compound & method & piezoelectric coefficient d31 [pC/N] \\
\hline
Pb0.988(Ti0.48Zr0.52)0.976Nb0.024O3 (ceramic, poled ceramic) & experiment & -171 \\
BaTiO3 (tetragonal, effective, [111]-poled multidomain, 5.5 um domains, along [111], 298 K) & experiment & -230 \\
CdS (P63mc, wurtzite) & experiment & -5.2 \\
GaN (P63mc, wurtzite) & experiment & -1.6 \\
BaTi0.95Zr0.05O3 (ceramic, poled ceramic) & experiment & -60 \\
BaTiO3 (tetragonal, single-domain, 298 K) & experiment & -35 \\
Pb0.988(Ti0.48Zr0.52)0.976Nb0.024O3 (ceramic, poled soft PZT) & experiment & -171 \\
AlN & experiment & -1.8 \\
BaTiO3 (tetragonal, effective value, [111]c poled multidomain crystal, domain size 6.5 um, incompletely poled, 298 K) & experiment & -180 \\
BaTiO3 & experiment & -90 \\
(Pb(Zn0.3333Nb0.6667)O3)0.92(PbTiO3)0.08 (poled along pseudocubic [001]) & experiment & -1460 \\
BaTiO3 (magnitude only, 298 K) & experiment & 36 \\